Reported measurements

Measurements on Ge (enthalpy of atomisation at 298 K, 298 K) yield a cohesive energy of 89.5 kcal/mol.

By experiment, one obtains for Sn (α, heat of sublimation) a cohesive energy of 70.5 kcal/mol.

By experiment, one obtains for C (heat of vaporization to atoms) a cohesive energy of 172 kcal/mol.

Measurements on RbH (298 K) yield a cohesive energy of 82.8 kcal/mol.